composition, source, unit cell
"KAlSi2O6 (leucite, isometric, high-temperature phase, above about 600 C)", measured, a = 13.4 Å
"Be (P63/mmc, alpha, hcp)", measured, "a = 2.291 Å, c = 3.595 Å"
"LaCl3(H2O)7 (pseudomonoclinic A-centred cell, Z=4, 298 K)", measured, a = 9.3 Å
"SnS2 (P-3m1, CdI2 type)", measured, "a = 3.646 Å, c = 5.88 Å"
CuEr3SnS7 (hexagonal), measured, a = 9.6 Å
Ag5Hg8 (gamma-brass type), measured, a = 10.04 Å
"TiO2 (I41/amd, powder, anatase, 523 K)", measured, "a = 3.789 Å, c = 9.544 Å"
"SnS2 (P-3m1, CdI2 type (C6))", measured, a = 3.645 Å
AgN(CN)2 (orthorhombic), measured, "a = 16.133 Å, b = 3.612 Å, c = 5.983 Å"
InCeS3 (orthorhombic), measured, "a = 11.78 Å, b = 20.96 Å, c = 3.95 Å"
"KBrO3 (R3m, KBrO3 type)", measured, "a = 6.015 Å, c = 8.142 Å"
"Rb2ZnSn2S6 (monoclinic, along c, 183 K)", measured, c = 7.285 Å